Laboratory data

Measurements on CsI (cubic, 298 K) yield a thermal conductivity of 1.1 W/(m K).

Measurements on Cd (room temperature or 0-100 C mean) yield a thermal conductivity of 93 W/(m K).

By experiment, one obtains for Al2O3 (ceramic, 99% purity, 1073 K) a thermal conductivity of 7 W/(m K).

Measurements on Rh (highest-purity specimen, 500 K) yield a thermal conductivity of 140 W/(m K).

Measurements on CrB2 (P6/mmm, AlB2 type) yield a thermal conductivity of 22 W/(m K).

By experiment, one obtains for Y2.7Yb0.3Ga5O12 (garnet, 10 at% Yb-doped) a thermal conductivity of 3.5 W/(m K).

By experiment, one obtains for BeO (2073 K) a thermal conductivity of 15 W/(m K).

By experiment, one obtains for Zn0.98Al0.02O (ceramic, 1273 K) a thermal conductivity of 5 W/(m K).

By experiment, one obtains for TiC (ceramic, sintered, 373 K) a thermal conductivity of 33 W/(m K).

Measurements on Ti yield a thermal conductivity of 22 W/(m K).

Measurements on TiSi (293 K) yield a thermal conductivity of 17 W/(m K).

Measurements on KGd(WO4)2 (C2/c, undoped, along m) yield a thermal conductivity of 3 W/(m K).

By experiment, one obtains for PuO2 (unirradiated, 1033 K) a thermal conductivity of 2.7 W/(m K).

Measurements on Al2O3 (ceramic, 1000 K) yield a thermal conductivity of 7.6 W/(m K).

Measurements on Cu (99.98% pure, annealed, 873 K) yield a thermal conductivity of 353 W/(m K).

By experiment, one obtains for Se (gray (trigonal), in the basal plane, 273 K) a thermal conductivity of 1.4 W/(m K).

By experiment, one obtains for Er3Al5O12 (Ia-3d, garnet, 300 K) a thermal conductivity of 7.6 W/(m K).

Measurements on ZnGa2O4 (spinel, 298 K) yield a thermal conductivity of 22 W/(m K).

By experiment, one obtains for WSe2 (film, cross-plane, layered thin film, far below the calculated minimum, along c) a thermal conductivity of 0.05 W/(m K).

By experiment, one obtains for Yb0.05Y0.95AlO3 (along a, 200 K) a thermal conductivity of 9.9 W/(m K).

By experiment, one obtains for BeO (ceramic, 99.5% pure substrate, density 2.88 g/cm3, 573 K) a thermal conductivity of 121 W/(m K).

By experiment, one obtains for ThO2 (sample density 9.11 g/cm3, 300 K) a thermal conductivity of 13 W/(m K).

By experiment, one obtains for Al2O3 (ceramic, 99.8% pure, zero porosity, 293 K) a thermal conductivity of 28 W/(m K).

By experiment, one obtains for Al6Si2O13 (ceramic, mullite, 298 K) a thermal conductivity of 7.1 W/(m K).

By experiment, one obtains for SiO2 (amorphous, film, CMOS field oxide film, 300 K) a thermal conductivity of 1.1 W/(m K).

Measurements on NaCl (Fm-3m, halite) yield a thermal conductivity of 5.9 W/(m K).

Measurements on YH1.60 (1150 K) yield a thermal conductivity of 12 W/(m K).

By experiment, one obtains for MgAl2O4 (Fd-3m, spinel, 298 K) a thermal conductivity of 15 W/(m K).

Measurements on UO2 (1366 K) yield a thermal conductivity of 2.4 W/(m K).

By experiment, one obtains for ZnS (P63mc, wurtzite, in the basal plane) a thermal conductivity of 27 W/(m K).

Measurements on V (1000 K) yield a thermal conductivity of 39 W/(m K).

By experiment, one obtains for ZnO (nonporous, 873 K) a thermal conductivity of 7 W/(m K).